CoGeTe is a semiconductor with a gap of 0.6 eV.

For ZnGaTe2, Eg = 1.2 eV.